CuLa3GeSe7
Gap: 2.0 eV

NaK3Sn3Se8
Gap: 2.2 eV

NaSbSe2
Gap: 1.3 eV

Sr3Ge2O4Se3
Gap: 2.96 eV